Experiment gives In (I4/mmm, tetragonal, In type) a melting point of 429.75 K.
Experiment gives ScB2 (P6/mmm, AlB2 type) a melting point of 2523 K.
Experiments find that CdBr2 (R-3m, CdCl2 type) has a melting point of 840 K.
Experiment gives Ar (solid, triple point) a melting point of 83.82 K.
Experiments find that Cs4Th(MoO4)4 has a melting point of 958 K.
Experiment gives Gd (Im-3m, β, bcc) a melting point of 1595 K.
Experiment gives RbOH (β) a melting point of 658 K.
Experiments find that ZrO2 has a melting point of 2900 K.